Laboratory data

When KNbO3 is measured, the ferroelectric Curie temperature is 708 K.
Researchers measured Pb0.4Ba0.3Sr0.3Nb2O6 (tetragonal) and found that its ferroelectric Curie temperature is 415 K.
Researchers measured (NH4)2(SO4)0.78(BeF4)0.22 and found that its ferroelectric Curie temperature is 180 K.
When Ba0.8Sr0.2TiO3 (ceramic, cubic-tetragonal transition, on heating) is measured, the ferroelectric Curie temperature is 341 K.
When GeTe (α, rhombohedral, Te-rich) is measured, the ferroelectric Curie temperature is 660 K.
When Sr2KNb5O15 (tetragonal tungsten bronze type) is measured, the ferroelectric Curie temperature is 437 K.
Researchers measured KBa2Nb5O15 (tetragonal) and found that its ferroelectric Curie temperature is 651 K.
When Ni3V2O8 (orthorhombic) is measured, the ferroelectric Curie temperature is 6 K.